Values from experiment

[experimental] Ta (polycrystal, well annealed, 293 K): resistivity = 13 μΩ cm
[experimental] Be (273 K): resistivity = 2.8 μΩ cm
[experimental] W (1478 K): resistivity = 39 μΩ cm
[experimental] Mo (2000 K): resistivity = 53 μΩ cm
[experimental] Rh (300 K): resistivity = 5 μΩ cm
[experimental] Cu0.796Pd0.204 (polycrystal, 400 K): resistivity = 18 μΩ cm
[experimental] Cu (solid at melting point, 1356 K): resistivity = 9.4 μΩ cm
[experimental] Ti0.978Al0.022 (polycrystal, as-cast, 77.3 K): resistivity = 33 μΩ cm